Bandgap
- TlSbS2: 1.56 eV
- SbTaO4: 3.7 eV
- SbTa3: 0 eV
- YbOs4Sb12: 0 eV